formula & method & density [g/cm³] \\
\hline
Yb3Ge7Te2 (experimental density) & experiment & 8.3 \\
Ca(NO3)2(H2O)4 (P21/c, monoclinic, 298 K) & experiment & 1.896 \\
Nd2O2S (hexagonal) & experiment & 6.22 \\
Mg2(OH)2CO3(H2O)3 (artinite, specific gravity) & experiment & 2.04 \\